Laboratory data

composition	thermal conductivity (lab-measured) [W/(m K)]
C (graphite, pyrolytic graphite, in the basal plane, 303 K)	1900
UO2 (Fm-3m, fluorite, 0% porosity, 1273 K)	3.3
Sn (293 K)	66
Al (commercially pure, at 60% of melting temperature)	238
(GeTe)0.95(Bi2Te3)0.05 (p-type, 773 K)	1.85
Cu (pure copper)	385
C (graphite, pyrolytic graphite, along c, 300 K)	5.7
SiO2 (amorphous, fused silica, 350 K)	1.4
Al (99% pure, 573.15 K)	222.13
Zn57Mg34Er9 (icosahedral quasicrystal, 298 K)	4.5
CsI (298 K)	1.13
TiO2 (P42/mnm, rutile, 356.9 K)	5.36
Cu0.854Zn0.146 (red brass, 298 K)	151
AgCl (approximate)	1.09
S (rhombic, 273 K)	0.293
Al (fcc, 373 K)	240
Se (298 K)	2
TiN	17
Al2O3 (ceramic, 99.9% Al2O3, 1073 K)	6.3
Ga2Se3 (F-43m, sphalerite, lattice part, 300 K)	0.51
Cu (polycrystal, electrolytic tough pitch, 99.94% Cu, 0.04% O, 293 K)	393
BeO (473 K)	159
UO2.11 (3.6% porosity, 1270 K)	1.9
Hf (P63/mmc, hcp)	22.3
Zn (298 K)	115
SiC (pure, 500 K)	240
Pb (99.73+% purity, 298 K)	34.7
Ti (commercially pure, grade 2, 173 K)	26.8
Al (A5L conductor grade, 293.15 K)	203
Eu0.25Dy0.75Pd1.02Sb (F-43m, half-Heusler, 298 K)	3.6
Mo (2273 K)	79.5
SiO2 (quartz, along c, 800 K)	4.21